Experimental results

formula & method & unit cell \\
\hline
Ag2S (α, monoclinic) & experiment & b = 6.91 Å \\
Ca9Al(PO4)7 (trigonal) & experiment & a = 10.319 Å \\